## B (β, approximate)
Lab-measured results
melting point: 2080 °C

## Cu0.669Zn0.240Al0.091
Lab-measured results
melting point: 957 °C

## Tl2S3
Lab-measured results
melting point: 260 °C

## Pt0.798Ir0.202 (solidus)
Lab-measured results
melting point: 1815 °C

## SiClF3
Lab-measured results
melting point: -138 °C

## F2 (solid)
Lab-measured results
melting point: -219.6 °C

## TlI (α)
Lab-measured results
melting point: 438 °C

## I(SO3F)3
Lab-measured results
melting point: 32.2 °C